Reported measurements

| compound | bulk modulus [GPa], lab-measured |
|---|---|
| Y (isothermal) | 44.93 |
| SrTiO3 (Pm-3m, cubic perovskite, calculated from measured elastic constants) | 174.2 |
| Fe (Im-3m, bcc) | 173 |
| Sr (300 K) | 11.6 |
| FeS2 (pyrite, 298 K) | 139.5 |
| Er (isothermal) | 44.9 |
| Al2O3 | 263 |
| CeRh2 (Fd-3m, MgCu2 type) | 70 |